Researchers measured Fe2O3 (R-3c, polycrystal, hematite, 1400 K) and found that its hole mobility is 0.2 cm²/(V s).
Researchers measured C (Fd-3m, film, diamond, homoepitaxial film) and found that its hole mobility is 1400 cm²/(V s).
Researchers measured ZnSe (film, 1e+14 carriers per cm³, p-type, N-doped, MOVPE on GaAs) and found that its hole mobility is 50 cm²/(V s).
Researchers measured SnSe (orthorhombic) and found that its hole mobility is 110 cm²/(V s).
Researchers measured GaN (film, 3e+18 carriers per cm³, p-type, Mg-doped, 298 K) and found that its hole mobility is 9 cm²/(V s).
Researchers measured GaAs (F-43m, zincblende, purest material, drift, 300 K) and found that its hole mobility is 320 cm²/(V s).
When Cu2O (film, cubic, p-type, pulsed laser deposited, Hall) is measured, the hole mobility is 90 cm²/(V s).
When Ge (high-purity, lattice mobility, drift, 300 K) is measured, the hole mobility is 1900 cm²/(V s).
When CuFeO2 (p-type) is measured, the hole mobility is 0.1 cm²/(V s).
When Te (trigonal, approximate) is measured, the hole mobility is 560 cm²/(V s).
When ZnSe is measured, the hole mobility is 40 cm²/(V s).
When SiC (4H, maximum, 300 K) is measured, the hole mobility is 120 cm²/(V s).
Researchers measured Hf0.7Ti0.3CoSn0.2Sb0.8 (half-Heusler, p-type, Sn-doped, without chalcogenide addition, Hall, 298 K) and found that its hole mobility is 18.6 cm²/(V s).
Researchers measured CuInSe2 (2e+16 carriers per cm³, p-type, Cu:In:Se = 22.79:27.22:49.99) and found that its hole mobility is 50 cm²/(V s).
Researchers measured C (Fd-3m, film, diamond, highest value, boron-doped homoepitaxial single-crystal CVD film, hole density below 1e15 cm-3, Hall, 298 K) and found that its hole mobility is 1800 cm²/(V s).
When Mg3Sb2 (2e+17 carriers per cm³, melt grown in Mo crucible, 298 K) is measured, the hole mobility is 11.3 cm²/(V s).